{"formula": "As2O3", "source": "experimental", "cohesive energy [eV per atom]": 4.16}
{"formula": "Pb (Fm-3m, fcc)", "source": "experimental", "cohesive energy [eV per atom]": 2.04}
{"formula": "BaBr2", "source": "experimental", "cohesive energy [eV per atom]": 3.97}
{"formula": "Cs2O (hexagonal, 0 K)", "source": "experimental", "cohesive energy [eV per atom]": 2.4995}
{"formula": "Si (heat of sublimation)", "source": "experimental", "cohesive energy [eV per atom]": 4.67}
{"formula": "Co (tabulated as surface binding energy, taken equal to cohesive energy)", "source": "experimental", "cohesive energy [eV per atom]": 4.39}
{"formula": "Ca (sublimation energy)", "source": "experimental", "cohesive energy [eV per atom]": 1.8473}
{"formula": "Fe3O4 (rhombic, 0 K)", "source": "experimental", "cohesive energy [eV per atom]": 4.9518}